Experimental results

Cu2BaSnS4 was studied experimentally, and its band gap equals 1.9 eV.
As measured, Cu2CdSnSe4 (tetragonal) is found to have a band gap of 0.89 eV.
As measured, AgInGeSe4 (tetragonal) is found to have a band gap of 1.58 eV.
As measured, CrTe3 (monolayer, approximate, MBE-grown) is found to have a band gap of 0.9 eV.
As measured, CdS (P63mc, wurtzite, 0 K) is found to have a band gap of 2.56 eV.
As measured, GaAs (F-43m, zinc blende) is found to have a band gap of 1.52 eV.
As measured, Al0.23Ga0.77As (film) is found to have a band gap of 1.7 eV.
As measured, SnO2 (P42/mnm, rutile, direct, fluorine-doped) is found to have a band gap of 3.6 eV.
As measured, CoTiO3 is found to have a band gap of 2.2 eV.
As measured, Dy2O3 is found to have a band gap of 5.0 eV.
As measured, CdS is found to have a band gap of 2.48 eV.
As measured, Si (Fd-3m, diamond, indirect, cryogenic temperature) is found to have a band gap of 1.17 eV.
PtSb2 (lightly doped, 300 K) was studied experimentally, and its band gap equals 0.1 eV.
As measured, SiO2 (amorphous, film, approximate value, thermally grown oxide) is found to have a band gap of 9.0 eV.
As measured, Cu2O (bulk, approximate value, 298 K) is found to have a band gap of 2.0 eV.
GaAs was studied experimentally, and its band gap equals 1.53 eV.
As measured, Ge0.8Si0.2 is found to have a band gap of 0.86 eV.
CaO (Fm-3m, rocksalt) was studied experimentally, and its band gap equals 6.9 eV.
Cu2O (yellow series) was studied experimentally, and its band gap equals 2.17 eV.
Ga2Te3 (sphalerite, 298 K) was studied experimentally, and its band gap equals 1.35 eV.
Si (cubic, indirect (X), fit extrapolated to 0 K, 0 K) was studied experimentally, and its band gap equals 1.17 eV.
Se (hexagonal, 300 K) was studied experimentally, and its band gap equals 1.8 eV.
As measured, C (Fd-3m, diamond, natural diamond) is found to have a band gap of 5.5 eV.
As measured, Li3Sb (α, thermal gap, approximate) is found to have a band gap of 1.0 eV.
As measured, Li2MgSnSe4 (orthorhombic) is found to have a band gap of 2.62 eV.
As measured, Cu2ZnGeS4 (orthorhombic) is found to have a band gap of 2.2 eV.
As measured, Cu3AsSe4 (famatinite, 298 K) is found to have a band gap of 0.88 eV.
PbS was studied experimentally, and its band gap equals 0.3 eV.
ZnO (film, n-type) was studied experimentally, and its band gap equals 3.4 eV.
As measured, Al2O3 (VUV reflectance, 1763 K) is found to have a band gap of 7.2 eV.
La2CaB10O19 was studied experimentally, and its band gap equals 8.3 eV.
As measured, SiO2 (amorphous, film, thermally grown, intrinsic photoconductivity threshold) is found to have a band gap of 8.9 eV.